Experimental results

Experiments find that LiNbO3 (at 633 nm, r22 (r222), unclamped, 0.12 mol% In-doped congruent, 298 K) has a Pockels coefficient of 6.4 pm/V.
Experiments find that NH4H2PO4 (at 630 nm, r63) has a Pockels coefficient of 8 pm/V.